| Compound | Eg (eV) |
|---|---|
| CuBr | 2.99 |
| LaNi4Cu | 0 |